Reported measurements

## Tb (in the basal plane, 300 K)
Lab-measured results
thermal conductivity: 9.6 W/(m K)

## Sb (673 K)
Lab-measured results
thermal conductivity: 17 W/(m K)

## GeO2 (amorphous, 100 K)
Lab-measured results
thermal conductivity: 0.8 W/(m K)

## Cu2SiS3 (high-temperature form, 300 K)
Lab-measured results
thermal conductivity: 2.3 W/(m K)